Measured properties

## PtSe2 (59 nm thick flake, from Eg mode, in the basal plane)
Lab-measured results
thermal conductivity: 40.42 W/(m K)

## H2O (ice, typical value)
Lab-measured results
thermal conductivity: 2.22 W/(m K)